Measured properties

## Se (at 10600 nm, along c, 293 K)
Experimental results
refractive index: 3.48

## FeSO4(H2O)7 (at 589 nm, melanterite, middle principal value)
Experimental results
refractive index: 1.48

## CuPbFeOH(PO4)2(H2O)1 (at 589 nm, middle principal value)
Experimental results
refractive index: 1.93

## CdSe (over 1-8 um)
Experimental results
refractive index: 2.45

## K3MoCl6 (N'p, least principal value)
Experimental results
refractive index: 1.698

## Al2O3 (at 694.3 nm, ruby, Cr-doped)
Experimental results
refractive index: 1.76

## PbCl2 (film, at 500 nm)
Experimental results
refractive index: 2.3

## Sb2O3 (powder, white pigment, average index)
Experimental results
refractive index: 2.09

## Na2WO4(H2O)2 (at 589 nm, greatest principal value)
Experimental results
refractive index: 1.565

## CdTe (F-43m, at 10200 nm, zincblende)
Experimental results
refractive index: 2.671

## Sm(NO3)3(H2O)4 (at 589 nm, middle principal value)
Experimental results
refractive index: 1.546

## Fe2(SO4)3(H2O)9 (at 589 nm, coquimbite, along c)
Experimental results
refractive index: 1.5575

## TlI (Pm-3m, at 546 nm, CsCl type, approximate)
Experimental results
refractive index: 2.85

## CaSiO3 (at 589 nm, wollastonite, single listed value)
Experimental results
refractive index: 1.63

## Al6Si2O13 (mean index)
Experimental results
refractive index: 1.64

## CuSO4(H2O)5 (at 589 nm, middle principal value)
Experimental results
refractive index: 1.5394

## CaMoO4 (at 589 nm, powellite, along c)
Experimental results
refractive index: 1.984

## Rh (at 590 nm)
Experimental results
refractive index: 2.05

## Bi4Ge3O12 (at 480 nm)
Experimental results
refractive index: 2.15

## CsBr (at 404.7 nm, 300 K)
Experimental results
refractive index: 1.7334

## Y2O3 (mean index)
Experimental results
refractive index: 1.92

## Fe9(PO4)4(OH)12 (Pbcm, at 589 nm, laubmannite, greatest principal value)
Experimental results
refractive index: 1.892

## ZnTe (at 488 nm)
Experimental results
refractive index: 3.25

## BaCa4Si15O35(H2O)11 (at 589 nm, macdonaldite, least principal value)
Experimental results
refractive index: 1.518